| compound | superconducting temperature [K], measured |
|---|---|
| SmBa2Cu3O7 (oxygenated, oxygen content 7-delta) | 92 |
| Y0.18La0.24Nd0.14Sm0.14Eu0.15Gd0.15Ba2Cu3O7 (polycrystal, oxygen content 7-δ, nominal composition) | 93 |
| Tl2Ba2Ca2Cu3O10 (I4/mmm, Tl2223, oxygen content 10-δ) | 125 |
| TlBa2Ca3Cu4O11 (Tl-1234, highest reported, optimized doping, nominal oxygen content) | 127 |
| Gd1.2Mo6Se8 (Chevrel phase, rhombohedral) | 5.6 |
| Y2O2Bi (polycrystal, nominal O content 2.0 per formula, excess O incorporated) | 2.21 |
| GdBa2Cu3O6.50 (slowly cooled from 800 C) | 20 |
| Hg (solid) | 4.13 |
| TlBa2(Ca0.83Tl0.17)Cu2O6.75 (P4/mmm, Tl-1212) | 103 |
| Bi2Sr2CaCu2O8 (polycrystal, Bi-2212, approximate, filaments in reacted Ag-sheathed wire) | 82 |
| Bi2Pb (tetragonal) | 4.25 |
| HgBa2CuO4 (optimal doping) | 94 |